formula	unit cell (lab-measured)
GdAl (DyAl type)	a = 5.888 Å, b = 11.527 Å, c = 5.656 Å
Ni(BrO4)2(H2O)6 (P-3)	a = 7.874 Å, c = 5.423 Å
TiCl2 (P-3m1, CdI2 type)	a = 3.56 Å
ScRh3B (Pm-3m, antiperovskite)	a = 4.078 Å
WC0.45 (P-31m, ε-Fe2N type, arc-melted and quenched, refined composition WC0.42)	a = 5.181 Å, c = 4.722 Å
FeBe12 (I4/mmm, ThMn12 type)	a = 7.253 Å, c = 4.232 Å
NaHSO4(H2O) (matteuccite)	a = 7.811 Å, b = 7.823 Å, c = 8.025 Å
NiAs (P63mc, NiAs type)	a = 3.619 Å, c = 5.034 Å
Ca4H(PO4)3(H2O)2.5 (triclinic)	a = 19.87 Å
EuBr3 (orthorhombic)	a = 4.016 Å, b = 12.638 Å, c = 9.099 Å
Tl4SnSe3 (tetragonal)	a = 8.522 Å, c = 12.722 Å
K3Li2Nb5O15 (tungsten bronze, Nb-rich crystal)	a = 12.5 Å, c = 3.97 Å
Gd(OH)2Cl (1s monoclinic)	a = 6.15 Å
Ti (P63/mmc, hexagonal (α), along c, 293 K)	c = 4.698 Å
U (α, 123 K)	a = 2.841 Å, c = 4.939 Å
V2C (P63/mmc, β)	a = 2.888 Å, c = 4.574 Å
Nb2O5 (T (orthorhombic), 298 K)	c = 3.928 Å
Pd2HfIn (Fm-3m, polycrystal, L2_1 Heusler)	a = 6.53 Å
PdS2 (orthorhombic)	b = 7.531 Å, c = 5.46 Å
Cd (P63/mmc, hcp, 298 K)	a = 2.974 Å, c = 5.606 Å
Mg2TiO4 (Fd-3m, powder, qandilite, 673 K)	a = 8.471 Å
UAs (Fm-3m, NaCl type)	a = 5.77 Å
CsF (Fm-3m, NaCl type)	a = 6.008 Å
Be3Al2Si6O18 (P6/mcc, beryl, synthetic)	a = 9.208 Å, c = 9.175 Å
NaGaP2O7 (NaFeP2O7 (II) type)	a = 7.283 Å, b = 7.821 Å, c = 9.462 Å
Co3N	a = 2.66 Å, c = 4.35 Å
CsCr(SO4)2(H2O)12 (Pa-3, alum)	a = 12.5 Å
K2Sb4O11 (approximate, monoclinic)	a = 19.5 Å, b = 7.5 Å, c = 7.2 Å
Na4P4O12	a = 13.808 Å, b = 13.633 Å, c = 6.027 Å
Na0.42Bi0.42Ca0.16Ti0.84Hf0.16O3 (R3c, ceramic, rhombohedral perovskite R3c, nominal composition, coexisting with P4bm phase, 298 K)	a = 5.494 Å, c = 13.52 Å
MgAl2O4	a = 8.09 Å
Mo2C (P63/mmc, hexagonal close-packed L'3)	a = 3.003 Å